Values from experiment

- FeS (293 K): density (experimental) 4.6 g/cm³
- K2Cu(SO4)2(H2O)6 (cyanochroite): density (experimental) 2.22 g/cm³
- Cu6SnWS8 (kiddcreekite): density (experimental) 4.88 g/cm³
- In2Te3: density (experimental) 5.8 g/cm³